Values from experiment

## Co (P63/mmc, hcp, approximate value)
Experimental results
Debye temperature: 390 K

## V0.93Fe0.07O2 (from Cp at 50-100 K using Debye function tables, calorimetric, 50 to 100 K)
Experimental results
Debye temperature: 820 K

## PbTe (powder, from fit of thermal expansion V(T), diffraction)
Experimental results
Debye temperature: 135.2 K

## V (low-temperature limit, calorimetric)
Experimental results
Debye temperature: 399 K

## LaCu5 (polycrystal, calorimetric)
Experimental results
Debye temperature: 258.9 K

## VB2 (low temperature, acoustic modes only convention, calorimetric)
Experimental results
Debye temperature: 810 K

## Cu2GeS3 (high-temperature)
Experimental results
Debye temperature: 254 K

## Nb (effective bulk value, high-energy LEED limit, diffraction)
Experimental results
Debye temperature: 281 K

## PdH0.96 (calorimetric)
Experimental results
Debye temperature: 220 K

## ThNi3Al2 (polycrystal, Haucke compound, calorimetric)
Experimental results
Debye temperature: 393.5 K

## Co (P63/mmc, hcp, calorimetric, 0 K)
Experimental results
Debye temperature: 452 K

## Au (from heat capacity at T near half the Debye temperature, calorimetric)
Experimental results
Debye temperature: 180 K

## Ag
Experimental results
Debye temperature: 218 K